- C (P63/mmc, graphite (hexagonal), from (c11-c12)/2): elastic constant C66 (measured) 440 GPa